Measured properties

Q: What breakdown field has been measured for KAl2(AlSi3O10)(OH)2 (muscovite, intrinsic dielectric strength, ruby mica, 0.10 mm thick, 298 K)?
A: 8200 kV/cm.

Task: give the experimental result for Na0.325Bi0.325Sr0.35TiO3 (ceramic, doped with 0.50% Nb).
Answer: breakdown field 79 kV/cm

Task: give the experimental result for Pb0.92La0.08Zr0.52Ti0.48O3 (film, relaxor thin film, PLZT 8/52/48).
Answer: breakdown field 2180 kV/cm

Q: What breakdown field has been measured for Na0.375Bi0.375Sr0.25Ti0.985Nb0.015O3 (ceramic, perovskite)?
A: 95 kV/cm.

Task: give the experimental result for BeO (commercial packaging insulator).
Answer: breakdown field 100 kV/cm